Task: give the experimental result for Pb7Bi4Se13 (monoclinic, X-ray density, 100 K).
Answer: density 8.06 g/cm³

Task: give the experimental result for Ca2.96Mg0.03Al0.02Si0.99O5 (P-1, powder, T3 triclinic, X-ray density).
Answer: density 3.142 g/cm³

Task: give the experimental result for Ca8(B6O11)3Cl4(H2O)4 (P1, parahilgardite).
Answer: density 2.71 g/cm³

Q: What density has been measured for Sm (Sm-type, 298 K)?
A: 7.537 g/cm³.

Q: What density has been measured for Na5P3O10?
A: 2.52 g/cm³.

Task: give the experimental result for (NH4)Fe3(SO4)2(OH)6 (ammoniojarosite, printed as relative density).
Answer: density 3.028 g/cm³

Task: give the experimental result for NH4HCO3 (298 K).
Answer: density 1.6 g/cm³

Task: give the experimental result for NaAlSi2O6 (C2/c, jadeite, 298 K).
Answer: density 3.315 g/cm³

Q: What density has been measured for KFe3FeSi3O10(OH)2 (C2/m, ferriannite, 298 K)?
A: 3.454 g/cm³.

Q: What density has been measured for CuSm3SnS7 (hexagonal, calculated from X-ray cell)?
A: 5.49 g/cm³.

Q: What density has been measured for CuI?
A: 5.7 g/cm³.

Task: give the experimental result for KAlSi3O8 (C2/m, orthoclase, from X-ray cell).
Answer: density 2.571 g/cm³

Task: give the experimental result for MgAl2O4 (Fd-3m, spinel, natural mineral, specific gravity).
Answer: density 3.55 g/cm³

Task: give the experimental result for (Y2O3)0.975(ZrO2)0.025.
Answer: density 5.04 g/cm³

Q: What density has been measured for MgSiP2 (I-42d, chalcopyrite, 298 K)?
A: 2.3 g/cm³.

Q: What density has been measured for HNa5(Cu4O(B20O32(OH)8))(H2O)32 (I-4)?
A: 1.67 g/cm³.